[measured] ZnSiAs2 (at 11500 nm, along c, 300 K): refractive index = 3.2
[measured] AlF3 (film, visible): refractive index = 1.4
[measured] HgS (at 589 nm, cinnabar, in the basal plane, 293 K): refractive index = 2.9
[measured] KHCO3 (at 589 nm, monoclinic, anisotropic crystal, 298 K): refractive index = 1.5
[measured] C (diamond, violet light): refractive index = 2.5
[measured] Na2ZrSi4O11 (at 589 nm, vlasovite, least principal value): refractive index = 1.6
[measured] ZnS (film, typical average for coatings): refractive index = 2.3
[measured] As2S3 (amorphous, at 4000 nm): refractive index = 2.4
[measured] (NH2OH)2H2GeF6(H2O)2 (at 589 nm, monoclinic, middle principal value): refractive index = 1.4
[measured] BaO (at 589 nm, made by fusion): refractive index = 2
[measured] Ca3Ti2O7 (at 589 nm, least principal value): refractive index = 2.2
[measured] Mn3Fe2(GeO4)3 (at 589 nm): refractive index = 2
[measured] Mg6Cr2(CO3)(OH)16(H2O)4 (at 589 nm, stichtite, along c): refractive index = 1.5
[measured] CaV2O6(H2O)4 (at 589 nm, rossite, least principal value): refractive index = 1.7
[measured] Sb (at 589 nm): refractive index = 3
[measured] SiO2 (coesite, mean of principal indices): refractive index = 1.6
[measured] Al2SiO5 (at 589 nm, sillimanite, greatest principal value): refractive index = 1.7
[measured] Ca0.8Li0.3Al10.7O17 (R-3m, film, β''-Al2O3 type, single-crystal film, in the basal plane): refractive index = 1.7
[measured] CaSO4(H2O)0.5 (at 589 nm, bassanite, along c): refractive index = 1.6
[measured] LiF (at 4300 nm): refractive index = 1.3
[measured] FeSiO3 (Pbca, at 589 nm, orthopyroxene (orthorhombic), smoothed trend with composition, least principal value): refractive index = 1.8
[measured] In2O3 (film, sol-gel coating): refractive index = 1.9
[measured] TiO2 (at 355 nm): refractive index = 4
[measured] Ge (at 5000 nm, 298 K): refractive index = 4
[measured] KMnF3 (at 546.1 nm, cubic, 298 K): refractive index = 1.4
[measured] Mg3Si2O5(OH)4 (at 589 nm, chrysotile, single value): refractive index = 1.5
[measured] NH4MnF3 (Pm-3m, cubic perovskite, visible range): refractive index = 1.5
[measured] Mn13SbSi2O24 (P31m, at 589 nm, långbanite, in the basal plane): refractive index = 2.4
[measured] KIO2F2 (at 1060 nm, along a, 298 K): refractive index = 1.6
[measured] Ca(IO3)2(H2O)6 (at 1064 nm, middle principal value): refractive index = 1.6
[measured] CaAl2(SiO4)2 (at 589 nm, middle principal value): refractive index = 1.6
[measured] CuCl2(H2O)2 (at 589 nm, greatest principal value): refractive index = 1.7